- Si (Γ1v to valence band top): valence band width (experimental) 12 eV
- LiF (valence p band): valence band width (experimental) 6.1 eV
- ZrS3 (upper p-like valence band only): valence band width (experimental) 6.5 eV
- Al2O3 (R-3c, (0001) face, corundum, approximate total O 2p bandwidth): valence band width (experimental) 8 eV
- CdF2: valence band width (experimental) 5.2 eV
- Na (occupied conduction band, bottom to Fermi level): valence band width (experimental) 2.5 eV
- NaCl (approximate value): valence band width (experimental) 2 eV